[experimental] V (293 K): shear modulus = 50 GPa
[experimental] Al2O3 (density 4000 kg/m3, read from graph): shear modulus = 160 GPa